Laboratory data

As measured, Fe (polycrystal, tube 2, 291 K) is found to have a Young's modulus of 208.39 GPa. As measured, Cu (along [110]) is found to have a Young's modulus of 130.3 GPa. As measured, SiC (whisker, typical value, along fibre length) is found to have a Young's modulus of 480 GPa. As measured, Si3N4 (ceramic, sintered with Al2O3 and Y2O3 additives) is found to have a Young's modulus of 313 GPa. As measured, TaC0.994 (polycrystal, hot-pressed, adjusted to zero porosity, 298 K) is found to have a Young's modulus of 538 GPa. As measured, Cu0.951Zn0.049 (Fm-3m, α (fcc)) is found to have a Young's modulus of 117.19 GPa. As measured, Pt (Fm-3m, fcc) is found to have a Young's modulus of 170 GPa. Ca (Fm-3m, fcc) was studied experimentally, and its Young's modulus equals 19.6 GPa. C (amorphous, film, ta-C, 88% sp3, hydrogen-free) was studied experimentally, and its Young's modulus equals 757 GPa. BeO (ceramic, variable material, about 175 lb/ft3 density, 672 K) was studied experimentally, and its Young's modulus equals 269 GPa. As measured, In (298 K) is found to have a Young's modulus of 10 GPa. As measured, Mo (modulus in tension) is found to have a Young's modulus of 324 GPa.